Laboratory data

Experiments find that Tl (sublimation enthalpy to monatomic gas at 298 K, 298 K) has a cohesive energy of 43 kcal/mol.

Experiments find that Re (atomization enthalpy at 298 K, 298 K) has a cohesive energy of 185 kcal/mol.

Experiment gives Nd (heat of vaporization at 0 K, 0 K) a cohesive energy of 78.5 kcal/mol.

Experiment gives Sc (heat of atomization at 25 C, 298 K) a cohesive energy of 90 kcal/mol.

Experiment gives Ge (heat of sublimation) a cohesive energy of 89.3 kcal/mol.

Experiments find that Nb (0 K) has a cohesive energy of 172 kcal/mol.

Experiment gives Cd (sublimation enthalpy at 298 K, 298 K) a cohesive energy of 26.97 kcal/mol.

Experiments find that Cs (sublimation enthalpy at 298 K, 298 K) has a cohesive energy of 18.67 kcal/mol.

Experiment gives Zn (heat of vaporization to atoms) a cohesive energy of 31.2 kcal/mol.

Experiment gives Pa (enthalpy of atomization at 300 K, 300 K) a cohesive energy of 132 kcal/mol.

Experiment gives Na (heat of sublimation) a cohesive energy of 26.91 kcal/mol.

Experiments find that Cd (enthalpy of atomization at 300 K, 300 K) has a cohesive energy of 27 kcal/mol.

Experiment gives W a cohesive energy of 202 kcal/mol.

Experiment gives Sc (P63/mmc, close-packed hexagonal, heat of sublimation) a cohesive energy of 91 kcal/mol.

Experiment gives Er (enthalpy of atomisation at 298 K, 298 K) a cohesive energy of 75.8 kcal/mol.

Experiments find that U (standard enthalpy of atomization at 298 K, 298 K) has a cohesive energy of 125 kcal/mol.

Experiments find that Pd (heat of sublimation of the metal) has a cohesive energy of 91 kcal/mol.

Experiment gives Nd (sublimation enthalpy at 0 K, 0 K) a cohesive energy of 76.6 kcal/mol.

Experiment gives Yb a cohesive energy of 36.4 kcal/mol.

Experiment gives NaCl a cohesive energy of 153 kcal/mol.

Experiment gives Pb (heat of sublimation at 25 C, 298 K) a cohesive energy of 48.5 kcal/mol.

Experiment gives Zr (heat of sublimation to monatomic gas at 298 K, 298 K) a cohesive energy of 144.2 kcal/mol.

Experiment gives Te (enthalpy of formation of gaseous atoms at 298 K, 298 K) a cohesive energy of 48 kcal/mol.

Experiments find that Pb (enthalpy of formation of gaseous atoms, 298 K) has a cohesive energy of 46.8 kcal/mol.

Experiments find that C (graphite, heat of sublimation) has a cohesive energy of 170.9 kcal/mol.

Experiment gives Cs a cohesive energy of 18.7 kcal/mol.

Experiment gives Sr (fcc, heat of sublimation) a cohesive energy of 39.2 kcal/mol.

Experiments find that Cu (sublimation heat at 0 K with zero-point energy added, 0 K) has a cohesive energy of 81.82 kcal/mol.

Experiment gives Na (standard enthalpy of atomization at 298 K, 298 K) a cohesive energy of 25.98 kcal/mol.

Experiments find that S (enthalpy of atomization at 298 K, 298 K) has a cohesive energy of 66.2 kcal/mol.

Experiments find that Si (enthalpy of atomization at 298.15 K, 298 K) has a cohesive energy of 108.4 kcal/mol.

Experiments find that Pr (dhcp, heat of sublimation at 25 C, 298 K) has a cohesive energy of 85.286 kcal/mol.